Reported measurements

In the laboratory, Fe0.877Ga0.123 (K1, approximate) shows a magnetic anisotropy constant of 0.055 MJ/m³. According to lab measurements, SrZn2Fe16O27 (P63/mmc, ceramic, W-type, small SrCO3 addition) has a magnetic anisotropy constant of 0.172 MJ/m³. According to lab measurements, La2Fe14B (4.2 K) has a magnetic anisotropy constant of 0.7 MJ/m³. In the laboratory, Lu2Fe14B (4.2 K) shows a magnetic anisotropy constant of 1.3 MJ/m³. According to lab measurements, Ti0.04Fe2.96O4 (K1, 200 K) has a magnetic anisotropy constant of -0.0206 MJ/m³. In the laboratory, MnCr2O4 (Fd-3m, spinel, K1, 20 K) shows a magnetic anisotropy constant of -0.0041 MJ/m³. According to lab measurements, Ni (fcc, 298 K) has a magnetic anisotropy constant of -0.0057 MJ/m³. According to lab measurements, Ba3Zn2Fe24O41 (P63/mmc, Z-type hexagonal ferrite (Zn2Z), 298 K) has a magnetic anisotropy constant of 0.066 MJ/m³. In the laboratory, Co0.649Ni0.351 (K1, 298 K) shows a magnetic anisotropy constant of -0.026 MJ/m³. According to lab measurements, Y3Fe5O12 (garnet, K1, 4.2 K) has a magnetic anisotropy constant of -0.00248 MJ/m³. According to lab measurements, Mn3Ga (I4/mmm, film, D0_22, uniaxial Ku, on Pt (001), grown at 350 C, 300 K) has a magnetic anisotropy constant of 0.88 MJ/m³. According to lab measurements, YCo5 (hexagonal, uniaxial Ku1, 298 K) has a magnetic anisotropy constant of 5.7 MJ/m³. In the laboratory, Mn5Ge3 (P63/mcm, D8_8, 298 K) shows a magnetic anisotropy constant of 0.12 MJ/m³. According to lab measurements, Ni (Fm-3m, fcc, 0 K) has a magnetic anisotropy constant of -0.126 MJ/m³. According to lab measurements, Ni48.8Mn29.7Ga21.5 (14M martensite, magnitude only, 300 K) has a magnetic anisotropy constant of 0.16 MJ/m³. According to lab measurements, Y3Fe5O12 (Ia-3d, garnet) has a magnetic anisotropy constant of -0.00062 MJ/m³.